Reported measurements

Measurements on ZrV2 (P63/mmc, C14) yield a unit cell of a = 5.29 Å, c = 8.66 Å.

Measurements on Fe0.845N0.155 (ε, hexagonal) yield a unit cell of a = 2.62 Å, c = 4.32 Å.

Measurements on Tl5Te3 (I4/mcm, tetragonal, 298 K) yield a unit cell of a = 8.929 Å, c = 12.607 Å.

By experiment, one obtains for ThSe (Fm-3m, NaCl type, 298 K) a unit cell of a = 5.88 Å.

By experiment, one obtains for CoYC (P42/mmc) a unit cell of a = 3.65 Å, c = 6.864 Å.

By experiment, one obtains for Ca3N2 (Ia-3, α (D5_3), high-temperature modification) a unit cell of a = 11.4 Å.

Measurements on ZnCO3 (smithsonite) yield a unit cell of a = 4.653 Å, c = 15.026 Å.

By experiment, one obtains for Al3NO3 (cubic) a unit cell of a = 7.94 Å.

Measurements on Te (P3121, polycrystal, trigonal, minority phase in sintered SnTe pellet) yield a unit cell of a = 4.484 Å, c = 5.955 Å.

By experiment, one obtains for K3Y(SO4)3 (powder, structure type 2, monoclinic) a unit cell of a = 9.25 Å, b = 14.74 Å, c = 9.02 Å.

Measurements on Be22Re (Fd-3m) yield a unit cell of a = 11.56 Å.

Measurements on AgAsZn (fluorite-derived) yield a unit cell of a = 5.912 Å.

Measurements on Cs2Th(SO4)3(H2O)2 yield a unit cell of a = 6.415 Å, b = 15.95 Å, c = 13.078 Å.

Measurements on LiMgSb (F-43m, MgAgAs type) yield a unit cell of a = 6.6 Å.

Measurements on BaSO4 (baryte) yield a unit cell of a = 8.88 Å, b = 5.45 Å, c = 7.15 Å.

Measurements on Mn3As (pseudo-tetragonal orthorhombic) yield a unit cell of a = 3.788 Å, b = 3.788 Å.